NaWOF5 (powder, cubic) | measured | unit cell a = 8.17 Å
Ca(Sm0.5Nb0.5)O3 (perovskite, monoclinic) | measured | unit cell a = 4.04 Å, b = 4.04 Å, c = 4.04 Å